Values from experiment

SiC (R3m, at 671 nm, 15R, in the basal plane) was studied experimentally, and its refractive index equals 2.6293.
As measured, P (at 589 nm, red, hexagonal (trigonal), along c) is found to have a refractive index of 3.2.
Mg2(PO4)F (P21/c, at 589 nm, wagnerite, natural mineral, greatest principal value) was studied experimentally, and its refractive index equals 1.601.
CaB6O10(H2O)4 (at 589 nm, nobleite, middle principal value) was studied experimentally, and its refractive index equals 1.52.
As measured, SiC (P63mc, wurtzite) is found to have a refractive index of 2.654.
As measured, CdSe (at 10000 nm, hexagonal, 6mm, in the basal plane) is found to have a refractive index of 2.4294.
As measured, VO2 (P42/mnm, film, at 1500 nm, rutile, metallic phase, CVD at 525 °C, 0.2 L/min O2, 338 K) is found to have a refractive index of 1.627.
As measured, KNbO3 (orthorhombic, middle principal value) is found to have a refractive index of 2.279.